Al2O3 (at 5349 nm, in the basal plane, 293 K) was studied experimentally, and its refractive index equals 1.602.
As measured, Fe2O3 (approximate) is found to have a refractive index of 3.
BaAl2(CO3)2(OH)4(H2O)3 (at 589 nm, hydrodresserite, middle principal value) was studied experimentally, and its refractive index equals 1.594.
As measured, NaK3FeCl6 (R-3c, at 671 nm, rinneite, along c) is found to have a refractive index of 1.5842.
As measured, AgI (at 589 nm, iodyrite, hexagonal, in the basal plane) is found to have a refractive index of 2.21.
Ca4O3Cl2(H2O)15 (at 589 nm, least principal value) was studied experimentally, and its refractive index equals 1.481.
As measured, Al2O3 (ceramic, at 1.763e+06 nm, at 170 GHz, Al23 HF grade) is found to have a refractive index of 3.14.
As measured, K2SO4 (at 589 nm, greatest principal value) is found to have a refractive index of 1.4973.
CaCO3 (at 1042 nm, calcite, in the basal plane) was studied experimentally, and its refractive index equals 1.6428.
LiNbO3 (at 587.56 nm, grown from congruent melt, Li/Nb = 0.946, along c, 297.5 K) was studied experimentally, and its refractive index equals 2.2147.
As measured, SiO2 (at 589 nm, low tridymite (α), orthorhombic, least principal value) is found to have a refractive index of 1.478.
Mn (at 451 nm) was studied experimentally, and its refractive index equals 2.11.